Experimental results

- LiNa3(MoO4)2(H2O)6 (magnitude, sign undetermined): piezoelectric coefficient d33 (measured) 1.9 pC/N
- ZnO (P63mc, film, wurtzite, effective d33,f of substrate-clamped film): piezoelectric coefficient d33 (measured) 5.9 pC/N